Reported measurements

Experiments find that Ba8Ge43 (three framework vacancies per cell, calorimetric) has a Debye temperature of 225 K.
Experiments find that Gd0.7Ca0.3MnO3 (polycrystal, orthorhombic perovskite, approximate, sol-gel sample, 42 nm crystallites, calorimetric) has a Debye temperature of 545 K.